Measured properties

compound	formation enthalpy (measured) [kJ/mol]
Hg2Br2 (β, tetragonal, 298.15 K)	-207
(Mg(OH)2)5MgCl2(H2O)8 (298 K)	-7730
MgO (microcrystalline, fine-grained, 298 K)	-598
FeS (α)	-95
CaF2 (298 K)	-1230
Bi2S3 (Pnma)	-143
Bi2S3 (Pnma, 298 K)	-143
Bi(NO3)3(H2O)5 (triclinic, 298 K)	-2000
CuFeS2 (I-42d, chalcopyrite, 298.15 K)	-195
OsO4 (monoclinic, 298 K)	-391
UO2F2	-1650
InSb (cubic, 298 K)	-30
HgI (tetragonal, 298 K)	-60
Ba2MgNpO6 (298.15 K)	-3100
MgNH4PO4(H2O)6 (298 K)	-3680
Ni2SiO4 (olivine, 298 K)	-1400
Co(OH)2 (298 K)	-542
Fe3O4	-1110
ScBr3 (298 K)	-749
PbBr2 (298 K)	-279
KClO3 (298 K)	-382
EuO (298 K)	-608
Sm2O3 (α, 298 K)	-1830
V2O4 (lenoblite, 298 K)	-1440
NiCl2 (hexagonal, 298 K)	-305
CaSiO3 (α, 298 K)	-1630
ZrI4 (298 K)	-488
Mn3N2 (η, 298 K)	-192
Mg3Bi2	-127
CoSi2 (cubic, 298 K)	-99
WCl6 (298 K)	-598
Zn(NO3)2(H2O)6 (Pna21, 298 K)	-2310